Experimental results

Q: What superconducting temperature has been measured for Bi1.84Pb0.34Sr1.91Ca2.03Cu3.06O10 (polycrystal)?
A: 112 K.